It takes 2.06 eV to lift an electron across the energy gap of Cs2SnP2Se6.

Consider SrGeOSe2, which has an energy gap of around 3.16 eV.